Q: What magnetic order has been measured for Fe2O3 (R-3c, hematite, below the Morin transition; weak ferromagnet above it)?
A: antiferromagnetic.

Q: What magnetic order has been measured for MnPS3 (Neel type)?
A: antiferromagnetic.